Researchers measured NbCl5 (298 K) and found that its standard entropy is 50.3 cal/(mol K).

Researchers measured Sc (P63/mmc, hcp, 298.15 K) and found that its standard entropy is 8.2 cal/(mol K).

Researchers measured BeO (bromellite, 298 K) and found that its standard entropy is 3.37 cal/(mol K).

When BiCl3 (298 K) is measured, the standard entropy is 45.7 cal/(mol K).

Researchers measured Eu (300 K) and found that its standard entropy is 18.64 cal/(mol K).

Researchers measured BeSO4 (α, tetragonal, 298 K) and found that its standard entropy is 18.62 cal/(mol K).

Researchers measured TlI (298 K) and found that its standard entropy is 31 cal/(mol K).

When Hf (α, hexagonal, 298.15 K) is measured, the standard entropy is 10.41 cal/(mol K).

When Na3AlF6 (298 K) is measured, the standard entropy is 57 cal/(mol K).

Researchers measured FeCo2O4 (298 K) and found that its standard entropy is 30 cal/(mol K).

When SrTiO3 (298 K) is measured, the standard entropy is 26 cal/(mol K).

Researchers measured NbC0.500 (P63/mmc, β-Nb2C, excluding vacancy-carbon mixing entropy, 298.15 K) and found that its standard entropy is 7.66 cal/(mol K).